Laboratory data

Experiment gives Li2SiS3 (equilibrium orthorhombic, calculated from lattice parameters) a density of 1.97 g/cm³.
Experiments find that NaMnPO4 (natrophilite, calculated from measured cell) has a density of 3.47 g/cm³.
Experiment gives BeO (ceramic, α, hexagonal, about 99% pure) a density of 3.008 g/cm³.
Experiments find that KCl (800 K) has a density of 1.855 g/cm³.
Experiments find that K2Sn2S5 (monoclinic, calculated from the measured cell) has a density of 3.35 g/cm³.
Experiment gives NaCo(H2O)2(BP2O8)(H2O) (hexagonal, calculated from X-ray cell) a density of 2.742 g/cm³.
Experiment gives FeCl2 (hexagonal, 298 K) a density of 3.16 g/cm³.
Experiments find that Sb (298 K) has a density of 6.71 g/cm³.